Experimental results

compound & method & Young's modulus [GPa] \\
\hline
Zr (polycrystal, reactor grade, cold-worked and annealed) & experiment & 99.3 \\
Be (89 K) & experiment & 294 \\
TiO2 (P42/mnm, (001) face, rutile, indentation modulus, 0.05 wt% Nb-doped, Poisson's ratio 0.25 assumed, along c) & experiment & 409 \\
Al (polycrystal, cold-drawn wire) & experiment & 68.95 \\
Ta (bcc) & experiment & 186.33 \\
SiC (ceramic, fine-grained engineering ceramic) & experiment & 480 \\
Cu (along [100]) & experiment & 66.64 \\
Nb50Ni50 (amorphous, 298 K) & experiment & 132 \\
Y2O3 (ceramic) & experiment & 174 \\
Al (film, evaporated) & experiment & 70 \\
Si3N4 & experiment & 250 \\
SiO2 (quartz, constant electric field, along Y) & experiment & 80 \\
C (diamond, natural diamond) & experiment & 1140 \\
SiC (ceramic, sintered, average of commercial grades) & experiment & 427 \\
MgO (whisker, along fibre axis) & experiment & 304.01 \\
V (isotropic mean value) & experiment & 127.6 \\
Al2O3 (sapphire, fibre, along fibre axis) & experiment & 435 \\
SiO2 (amorphous, fused silica (transparent)) & experiment & 76.7 \\
Fe0.65Ni0.35 (zero field, thermally demagnetised, 298 K) & experiment & 143 \\
Ge (Fd-3m, diamond, on (111) plane, along in (111) plane) & experiment & 137.1 \\
FeAl (Pm-3m, B2) & experiment & 263 \\
SiC (ceramic, β, boron-doped sintered, secant modulus, not corrected for porosity, 1273 K) & experiment & 436 \\
U (polycrystal, γ-extruded, 298 K) & experiment & 205 \\
La0.18Y1.82O3 (polycrystal, 293 K) & experiment & 170 \\
W (polycrystal, bcc) & experiment & 392 \\
AlN (hexagonal) & experiment & 280 \\
SiC (ceramic, alpha, sintered, about 97% dense) & experiment & 410 \\
SiC & experiment & 510 \\
Au (Fm-3m, fcc, 293 K) & experiment & 80 \\
Fe (polycrystal, 298 K) & experiment & 212.8 \\
Ag (fcc, along [110]) & experiment & 82 \\
Ce (derived from other measured elastic data) & experiment & 30 \\